K0.47Na0.47Li0.06NbO3 (ceramic, perovskite) was studied experimentally, and its ferroelectric Curie temperature equals 460 °C.

Ba0.75Ca0.25Nb2O6 was studied experimentally, and its ferroelectric Curie temperature equals 250 °C.

SbSI was studied experimentally, and its ferroelectric Curie temperature equals 15.7 °C.

BaTiO3 (ceramic, 0.1 wt% Yb additive) was studied experimentally, and its ferroelectric Curie temperature equals 128 °C.

BaTiO3 (cubic to tetragonal) was studied experimentally, and its ferroelectric Curie temperature equals 120 °C.

As measured, Pb0.99Mo0.01Zr0.62Ti0.37O3 (ceramic, sintered in air) is found to have a ferroelectric Curie temperature of 371 °C.

(Na2O)8.3(BaO)40.1(Nb2O5)51.6 (peak temperature on heating) was studied experimentally, and its ferroelectric Curie temperature equals 580 °C.

Pb0.76Ca0.24TiO3 (ceramic) was studied experimentally, and its ferroelectric Curie temperature equals 250 °C.